Laboratory data

By experiment, one obtains for SiC (F-43m, 3C, zero-pressure intercept of fit to pressure data) a zone-centre LO phonon of 972.7 cm⁻¹. By experiment, one obtains for GaN (film, cubic (c-GaN), 0.6 um film on GaAs(001), 298 K) a zone-centre LO phonon of 740 cm⁻¹. Measurements on BeO (infrared Lorentz oscillator parameter) yield a zone-centre LO phonon of 1070 cm⁻¹. Measurements on TlBr (low-temperature value where available) yield a zone-centre LO phonon of 116 cm⁻¹. Measurements on KBr (at 5 K or lower, 5 K) yield a zone-centre LO phonon of 166 cm⁻¹. By experiment, one obtains for CsBr a zone-centre LO phonon of 112 cm⁻¹. By experiment, one obtains for Zn0.84Mn0.16Se (bulk, unstrained) a zone-centre LO phonon of 253 cm⁻¹. By experiment, one obtains for CdS (P63mc, wurtzite, E1, in the basal plane, 298 K) a zone-centre LO phonon of 305 cm⁻¹. By experiment, one obtains for CsI (Pm-3m, CsCl structure, 298 K) a zone-centre LO phonon of 87 cm⁻¹. Measurements on Sn (Fd-3m, α-Sn, diamond structure, degenerate with TO) yield a zone-centre LO phonon of 197 cm⁻¹. Measurements on InAs (F-43m, zincblende, 298 K) yield a zone-centre LO phonon of 243 cm⁻¹. By experiment, one obtains for CdTe0.94Se0.06 (main mode of mixed crystal, 293 K) a zone-centre LO phonon of 166 cm⁻¹. Measurements on InN (P63mc, wurtzite, A1) yield a zone-centre LO phonon of 588 cm⁻¹. By experiment, one obtains for CdSe (P63mc, wurtzite, E1) a zone-centre LO phonon of 209 cm⁻¹. By experiment, one obtains for GaN (E1) a zone-centre LO phonon of 741 cm⁻¹. Measurements on ZnO (P63mc, film, wurtzite, E1, film on quartz with residual stress) yield a zone-centre LO phonon of 581 cm⁻¹.